Reported measurements

- Al2SiO4F2 (topaz, along b): linear thermal expansion coefficient (lab-measured) 4.1 10⁻⁶/K
- ThO2 (ceramic, mean up to the stated temperature): linear thermal expansion coefficient (lab-measured) 8.6 10⁻⁶/K